By experiment, one obtains for Nb (Im-3m, bcc) a longitudinal speed of sound of 4900 m/s.
By experiment, one obtains for Na0.5K0.5NbO3 (ceramic, poled ceramic, along poling axis, constant D (piezoelectrically stiffened), along c, 298 K) a longitudinal speed of sound of 6940 m/s.
By experiment, one obtains for SiC (ceramic, α) a longitudinal speed of sound of 12200 m/s.
By experiment, one obtains for Pb (polycrystal, isotropic, unbounded solid, 293 K) a longitudinal speed of sound of 1960 m/s.
By experiment, one obtains for Zn4Si2O7(OH)2(H2O) (hemimorphite, near a-b plane; along = direction cosines, along [-0.951,-0.306,0.034], 298 K) a longitudinal speed of sound of 5309 m/s.
Measurements on Ni (typical value) yield a longitudinal speed of sound of 5600 m/s.
By experiment, one obtains for Al2O3 (sapphire) a longitudinal speed of sound of 11000 m/s.
By experiment, one obtains for AlN (P63mc, film, wurtzite) a longitudinal speed of sound of 11000 m/s.